Reported measurements

Experiment gives CaF2 (Fm-3m, fluorite) a volume thermal expansion coefficient of 56 10⁻⁶/K.

Experiments find that MgSiO3 (clinoenstatite, 1073 K) has a volume thermal expansion coefficient of 33 10⁻⁶/K.

Experiment gives LiAlSi2O6 (β-spodumene, unit-cell expansion, mean over range, 297 to 1473 K) a volume thermal expansion coefficient of 2 10⁻⁶/K.

Experiments find that Mg2SiO4 (β (modified spinel)) has a volume thermal expansion coefficient of 30.7 10⁻⁶/K.

Experiments find that MgSiO3 (clinoenstatite) has a volume thermal expansion coefficient of 33 10⁻⁶/K.

Experiments find that FeCl3 (mean over range, 79 to 195 K) has a volume thermal expansion coefficient of 60 10⁻⁶/K.

Experiments find that CaGdAlO4 has a volume thermal expansion coefficient of 35 10⁻⁶/K.

Experiments find that Cu (approximate value, 298 K) has a volume thermal expansion coefficient of 51 10⁻⁶/K.

Experiment gives SiO2 (keatite, unit-cell expansion, mean over range, 297 to 773 K) a volume thermal expansion coefficient of -1 10⁻⁶/K.

Experiment gives MoO3 (Pnma, orthorhombic, 195 to 294 K) a volume thermal expansion coefficient of 70 10⁻⁶/K.

Experiments find that Fe3Al2(SiO4)3 (garnet, 293 K) has a volume thermal expansion coefficient of 15 10⁻⁶/K.

Experiment gives KI (mean over range, 194 to 273 K) a volume thermal expansion coefficient of 125 10⁻⁶/K.

Experiments find that Pt (293 K) has a volume thermal expansion coefficient of 26.3 10⁻⁶/K.

Experiment gives Fe2SiO4 (fayalite, 293 to 673 K) a volume thermal expansion coefficient of 28.4 10⁻⁶/K.

Experiment gives ZnFe2O4 (franklinite, 293 to 1100 K) a volume thermal expansion coefficient of 20.87 10⁻⁶/K.

Experiment gives GaPO4 (C2221, low cristobalite, orthorhombic, mean below transition to cubic phase) a volume thermal expansion coefficient of 62.2 10⁻⁶/K.

Experiments find that KNO2 (mean over range, 195 to 291 K) has a volume thermal expansion coefficient of 210 10⁻⁶/K.

Experiments find that KCl (650 K) has a volume thermal expansion coefficient of 142 10⁻⁶/K.

Experiments find that SiO2 (α-quartz, mean above 298 K, relative to 298 K volume) has a volume thermal expansion coefficient of 59.1 10⁻⁶/K.

Experiments find that CaF2 (325 K) has a volume thermal expansion coefficient of 58 10⁻⁶/K.

Experiment gives Si (293 K) a volume thermal expansion coefficient of 7.7 10⁻⁶/K.

Experiment gives C60 (average, both below and above the 261 K transition) a volume thermal expansion coefficient of 62 10⁻⁶/K.

Experiment gives Mg1.8Fe0.2SiO4 (Pnma, olivine, 300 K) a volume thermal expansion coefficient of 26.6 10⁻⁶/K.

Experiment gives Zr (P63/mmc, α, hcp (A3), Hf content below 0.01%, 473 K) a volume thermal expansion coefficient of 21.02 10⁻⁶/K.